Laboratory data

AlN (P63mc, film, wurtzite, E1, heteroepitaxial, residual stress) | measured | zone-centre LO phonon 912 cm⁻¹
ZnSe (cubic, 298 K) | measured | zone-centre LO phonon 253 cm⁻¹
CaF2 (Fm-3m, fluorite, F1u mode) | measured | zone-centre LO phonon 482 cm⁻¹
ZnO (A1, along c) | measured | zone-centre LO phonon 575 cm⁻¹
ZnS (P63mc, wurtzite, A1) | measured | zone-centre LO phonon 350 cm⁻¹
AlN (wurtzite, A1, 532 nm excitation, 298 K) | measured | zone-centre LO phonon 888.7 cm⁻¹